Values from experiment

Si (n-type Si, type B interface, with NiSi2) | experimental | Schottky barrier for electrons 0.78 eV
ZnS (vacuum cleaved, with Mg, 300 K) | experimental | Schottky barrier for electrons 0.82 eV
GaN (n-type, chemically cleaned, air-exposed, with Ti) | experimental | Schottky barrier for electrons 0.6 eV
GaAs ((100) face, n-type, MBE-grown As-rich surface with additional adsorbed As, with Al) | experimental | Schottky barrier for electrons 0.58 eV
SiC (P63mc, film, 4H, 18 nm Ni/Ti contact, before irradiation, 298 K) | experimental | Schottky barrier for electrons 1.5 eV
SiC (P63mc, 4H, as-deposited contact, zero-bias apparent barrier, with Ir, 298 K) | experimental | Schottky barrier for electrons 1.5 eV
ZnO (film, effective barrier height, ideality factor 1.5, with Pd, 298 to 373 K) | experimental | Schottky barrier for electrons 0.82 eV
GaSb (n-type, highest reported value, with Cu, 300 K) | experimental | Schottky barrier for electrons 0.47 eV